Values from experiment

According to lab measurements, BeO (298 K) has a formation enthalpy of -610.9 kJ/mol. According to lab measurements, NbSi2 has a formation enthalpy of -138.2 kJ/mol. In the laboratory, AgF (298 K) shows a formation enthalpy of -202.9 kJ/mol. According to lab measurements, TlF (orthorhombic, 298 K) has a formation enthalpy of -327 kJ/mol. According to lab measurements, Ca10(PO4)6F2 (fluorapatite, natural, 298 K) has a formation enthalpy of -13744 kJ/mol. According to lab measurements, HgSe (α, third-law evaluation, 298.15 K) has a formation enthalpy of -60 kJ/mol. According to lab measurements, LiNO3(H2O)3 has a formation enthalpy of -1374 kJ/mol. In the laboratory, ZrF4(H2O)3 (298 K) shows a formation enthalpy of -2819.8 kJ/mol. According to lab measurements, Sn (grey, relative to white Sn) has a formation enthalpy of -2 kJ/mol. In the laboratory, SrF2 shows a formation enthalpy of -1213 kJ/mol. In the laboratory, K2SeO4 (298 K) shows a formation enthalpy of -1110 kJ/mol. In the laboratory, VN (298.15 K) shows a formation enthalpy of -217.1 kJ/mol. According to lab measurements, HgS (298 K) has a formation enthalpy of -53.4 kJ/mol. In the laboratory, CoF3 (298 K) shows a formation enthalpy of -811 kJ/mol. In the laboratory, CuSO4 (298 K) shows a formation enthalpy of -771.4 kJ/mol. In the laboratory, CoO shows a formation enthalpy of -230.96 kJ/mol.